Measured properties

Task: give the experimental result for Ge (approximate, 300 K).
Answer: hole mobility 1900 cm²/(V s)

Task: give the experimental result for GaP (F-43m, 2e+17 carriers per cm³, zinc blende, Cu-doped, strongly compensated, approximate, Hall, 298 K).
Answer: hole mobility 100 cm²/(V s)

Q: What hole mobility has been measured for SnSe (film, orthorhombic, p-type from Sn vacancies, c-axis textured MBE film on mica, highest value, in the basal plane, Hall)?
A: 34 cm²/(V s).

Task: give the experimental result for La0.98Sr0.02CrO3 (perovskite, 1273 K).
Answer: hole mobility 0.0046 cm²/(V s)

Task: give the experimental result for TlInTe2.
Answer: hole mobility 600 cm²/(V s)

Task: give the experimental result for HgIn2Te4.
Answer: hole mobility 140 cm²/(V s)

Q: What hole mobility has been measured for Bi2Te3 (R-3m, tetradymite, 298 K)?
A: 680 cm²/(V s).

Task: give the experimental result for GaAs (intrinsic, typical value).
Answer: hole mobility 400 cm²/(V s)

Q: What hole mobility has been measured for ZnS (F-43m, β, zincblende)?
A: 10 cm²/(V s).

Q: What hole mobility has been measured for Cd4Sb3 (β)?
A: 110 cm²/(V s).

Q: What hole mobility has been measured for SnS (4.9e+15 carriers per cm³, undoped, p-type, vapour-grown, Hall, 298 K)?
A: 0.4 cm²/(V s).

Q: What hole mobility has been measured for Ge0.88Mn0.1Sb0.02Te (1.5e+21 carriers per cm³, p-type, nominal composition, 298 K)?
A: 4.52 cm²/(V s).